Measurements on Ag (film, film on tungsten) yield a work function of 4.35 eV. By experiment, one obtains for Bi (value at 0 K) a work function of 4.6 eV. By experiment, one obtains for Si ((111) face, 7x7 reconstructed surface) a work function of 4.55 eV. By experiment, one obtains for W ((111) face) a work function of 4.2 eV. Measurements on ZnO ((0001) face, sputtered and annealed, extrapolated to time zero after annealing) yield a work function of 3.7 eV. Measurements on Mg (typical value, 293 K) yield a work function of 3.8 eV. Measurements on Bi2Te3 yield a work function of 5.3 eV. By experiment, one obtains for Re ((1100) face, hcp) a work function of 5.15 eV. By experiment, one obtains for Pt (STM tip) a work function of 5.7 eV. By experiment, one obtains for Cd (relatively uncertain value) a work function of 4.22 eV. By experiment, one obtains for W ((116) face, from Richardson plot) a work function of 4.29 eV. Measurements on W ((111) face, from Richardson plot) yield a work function of 4.38 eV.